Values from experiment

## Ti (hexagonal, to closest atom out of basal plane, for Ti-Ti)
Measured results
bond length: 2.9 Å

## U (orthorhombic, for U-U, 298 K)
Measured results
bond length: 2.8 Å

## FeO (Fm-3m, NaCl type, for Fe-O)
Measured results
bond length: 2.1 Å

## CsN3 (I4/mcm, for Cs-N)
Measured results
bond length: 3.3 Å

## NaMnF3 (Pnma, powder, distorted perovskite, mean of six distances, for Mn-F)
Measured results
bond length: 2.1 Å

## CsCl (six-coordinated solid, probably near melting point, for Cs-Cl)
Measured results
bond length: 3.6 Å

## Cs3Re3Cl12 (mean, 11-coordinated Cs site II, for Cs-Cl)
Measured results
bond length: 3.6 Å

## Dy3(BO3)2F3 (C2/c, Dy1-O1, shortest to a fully ordered O site, for Dy-O, 293 K)
Measured results
bond length: 2.3 Å

## PaN (Fm-3m, rocksalt, for Pa-N)
Measured results
bond length: 2.5 Å

## CaH2(PO3)4 (O-H covalent bond of the acidic hydrogen, from crystal structure, for O-H)
Measured results
bond length: 0.83 Å

## SiO2 (stishovite, average distance, for Si-O)
Measured results
bond length: 1.8 Å

## Cs3H(SeO4)2 (R-3m, phase I, three shorter bonds of the selenate tetrahedron, for Se-O, 470 K)
Measured results
bond length: 1.7 Å

## Ba0.8Sr0.2TiO3 (for Ba-O)
Measured results
bond length: 2.8 Å

## Zn0.98Ga0.07Cr1.92Se4 (Fd-3m, spinel, octahedral site, mixed Cr/Ga, for Cr-Se)
Measured results
bond length: 2.5 Å

## Fe90Zr10 (amorphous, annealed at 623 K, longer of two fitted subshells, for Zr-Fe, 298 K)
Measured results
bond length: 2.7 Å

## SeO2 (bridging oxygen in chain, for Se-O)
Measured results
bond length: 1.8 Å

## MgSiO3 (R-3, ilmenite, mean over octahedral Si site, for Si-O, 298 K)
Measured results
bond length: 1.8 Å

## SiO2 (amorphous, fused silica, for Si-O)
Measured results
bond length: 1.6 Å

## Cu(H2O)6SiF6 (six equal Cu-O distances, for Cu-O)
Measured results
bond length: 2.1 Å

## GdOBr (P4/nmm, PbFCl type, for Gd-O)
Measured results
bond length: 2.3 Å

## Ca10(Si2O7)2(SiO4)Cl2(OH)2 (rustumite, average over silicate tetrahedra, for Si-O)
Measured results
bond length: 1.6 Å

## Fe3Al2Si3O12 (almandine, mean over the six bonds of the octahedral site, for Al-O)
Measured results
bond length: 1.9 Å

## K2Pt(CN)4Br0.30(H2O)3 (for Pt-Pt)
Measured results
bond length: 2.9 Å

## Cs2Te2O5 (Pbca, Te(2) site, shortest bond, for Te-O)
Measured results
bond length: 1.8 Å